Values from experiment

According to lab measurements, MgB1.74O0.26 (P6/mmm, polycrystal, AlB2 type) has a unit cell of a = 3.085 Å, c = 3.523 Å.
In the laboratory, Cs2NaYBr6 (Fm-3m, elpasolite (cubic K2NaAlF6 type)) shows a unit cell of a = 11.301 Å.
In the laboratory, Nd1.4Ba1.6Cu3O7 (ceramic, tetragonal Nd-123, oxygen-annealed, O content nominal) shows a unit cell of a = 3.887 Å, c = 11.631 Å.
In the laboratory, Mn2GeO4 (olivine) shows a unit cell of a = 10.719 Å, b = 6.295 Å, c = 5.061 Å.
In the laboratory, BaTiO3 (cubic, 393 K) shows a unit cell of a = 4.002 Å.
In the laboratory, CoAl2O4 (Fd-3m, spinel) shows a unit cell of a = 8.112 Å.
According to lab measurements, YRh has a unit cell of a = 3.409 Å.
In the laboratory, S (R-3, rhombohedral) shows a unit cell of a = 10.9 Å, c = 4.27 Å.